Reported measurements

formula, source, unit cell
"Al2O3 (χ, cubic)", experimental, a = 7.95 Å
"EuCo2Ge2 (I4/mmm, CeAl2Ga2 type)", experimental, "a = 4.035 Å, c = 10.46 Å"
Mn11Si19 (tP120 chimney-ladder), experimental, "a = 5.518 Å, c = 48.136 Å"
Sr (fcc), experimental, a = 6.075 Å
UO2(H2PO4)2(H2O)3, experimental, "a = 11.369 Å, b = 13.899 Å, c = 7.481 Å"
"VO (Fm-3m, NaCl type, 298 K)", experimental, a = 4.08 Å
Sr4Sc2O6Fe2P2 (42622 type), experimental, "a = 4.016 Å, c = 15.543 Å"
"Ti (P63/mmc, hcp, bulk)", experimental, c = 4.684 Å
LuFeCoO4 (R-3m), experimental, "a = 3.418 Å, c = 25.28 Å"
CrOBr (bulk), experimental, "a = 3.863 Å, b = 3.232 Å"
"Mo5O14 (θ, tetragonal, tetragonal sub-cell)", experimental, "a = 22.989 Å, c = 3.938 Å"
Al(NO3)3(H2O)9 (monoclinic), experimental, "a = 10.86 Å, b = 9.59 Å, c = 13.83 Å"
B (tetragonal), experimental, "a = 8.74 Å, c = 5.08 Å"
PbTe (doped with 0.15 at.% Tl), experimental, a = 6.46 Å
NdBa2Cu3O7.16 (orthorhombic 123), experimental, "a = 3.855 Å, b = 3.914 Å, c = 11.736 Å"
CdO (cF8), experimental, a = 4.69 Å